Measured properties

formula & method & activation energy of diffusion [eV] \\
\hline
Cu (for Cu, 923 to 1123 K) & experiment & 2 \\
Ta (for N, 373 to 1673 K) & experiment & 1.7 \\